Measured properties

- BCl(N(SiCl3)2)2: melting point (measured) 62 °C